{"formula": "FeCl2 (for Fe)", "source": "measured", "effective paramagnetic moment [μB]": 5.67}
{"formula": "AgF2 (reduced by antiferromagnetic coupling, for Ag)", "source": "measured", "effective paramagnetic moment [μB]": 1.07}